What is the band gap of Pr₅Si₃? It has none, as it is a metal. Cu₂SrSiS₄ is a wide-gap material whose band gap is 3.04 eV.